K2Co(SeO4)2(H2O)6 (monoclinic) by measurement -> density 2.51 g/cm³
Be (annealed) by measurement -> density 1.8 g/cm³
NbCl5 (monoclinic) by measurement -> density 2.74 g/cm³
BaCd11 (I41/amd, BaCd11 type, X-ray density) by measurement -> density 8.15 g/cm³